Values from experiment

| composition | Debye temperature [K], lab-measured |
|---|---|
| VSi2 (film, Bloch-Grüneisen fit with parallel resistor, film from bilayer, resistivity) | 555 |
| PbSe (from measured mean sound velocity, elastic, 300 K) | 190 |